Laboratory data

[experimental] Si (donor, interstitial Mn, substitutional Ga, for Mn-Ga pair): defect level below the conduction band = 0.42 eV